Values from experiment

When ZnO (hexagonal 6 mm, along a, 298 K) is measured, the static permittivity is 9.2.
When Al2O3 (ceramic, 99.9% purity) is measured, the static permittivity is 9.8.
When (Bi0.5Na0.5)0.85Ba0.15TiO3 (ceramic, poled, free, eps33, 0.1% (Bi0.5Na0.5)(Mn1/3Nb2/3)O3 added) is measured, the static permittivity is 511.
Researchers measured ZrO2 (film) and found that its static permittivity is 27.
Researchers measured SiO2 (quartz, rounded average over directions, 293 K) and found that its static permittivity is 5.
When NiWO4 (eps33, at 5-500 kHz, 298 K) is measured, the static permittivity is 20.
When LiNbO3 (free, constant stress, along c) is measured, the static permittivity is 28.
Researchers measured ZrO2 (film, reactively sputtered) and found that its static permittivity is 20.